{"formula": "N2 (solid, solid at low temperature)", "source": "lab-measured", "density [g/cm³]": 1.026}